Measured properties

Experiment gives Cd (113 K) a thermal conductivity of 100 W/(m K).

Experiments find that V (1073 K) has a thermal conductivity of 41.5 W/(m K).

Experiment gives C (amorphous, 100 K) a thermal conductivity of 0.67 W/(m K).

Experiments find that Nd (smoothed by polynomial fit, 298 K) has a thermal conductivity of 16.552 W/(m K).

Experiments find that Cu0.9439Sn0.0561 (polycrystal, 10 wt% Sn) has a thermal conductivity of 54.7 W/(m K).

Experiments find that Ni (highest-purity specimen, 1200 K) has a thermal conductivity of 76 W/(m K).

Experiments find that La2Zr2O7 (ceramic, average over the temperature range, 473 to 1773 K) has a thermal conductivity of 1.8 W/(m K).

Experiment gives Sn (291 K) a thermal conductivity of 65.7 W/(m K).